- TiB2 (ceramic, 3.5 um grain size, density 4.37 g/cm3, 0.8 wt% Ni): Young's modulus (measured) 517 GPa
- SiC (ceramic, densified with 0.5 wt% B4C and 2 wt% C, mostly 6H with some 15R, 298 K): Young's modulus (measured) 421 GPa
- BN (ceramic, parallel to grain, 298 K): Young's modulus (measured) 86 GPa
- NiO (fully dense, 298 K): Young's modulus (measured) 220 GPa